Researchers measured Fe2O3 (R-3c, α-alumina structure, for Fe) and found that its activation energy of diffusion is 469 kJ/mol. When InAs (for Ge, 900 to 1200 K) is measured, the activation energy of diffusion is 113 kJ/mol. Researchers measured Fe (Im-3m, α, bcc, paramagnetic range, for Ag) and found that its activation energy of diffusion is 278 kJ/mol. When Hf (for Hf, 2070 to 2300 K) is measured, the activation energy of diffusion is 162 kJ/mol. Researchers measured Fe (α, dilute, below 1800 K, for C) and found that its activation energy of diffusion is 84 kJ/mol. When Fe (Fm-3m, fcc, self-diffusion, for Fe) is measured, the activation energy of diffusion is 284 kJ/mol. Researchers measured Ta (for C) and found that its activation energy of diffusion is 162 kJ/mol. Researchers measured W (bcc, high-temperature part of curved Arrhenius plot, for W, 1705 to 3409 K) and found that its activation energy of diffusion is 666 kJ/mol.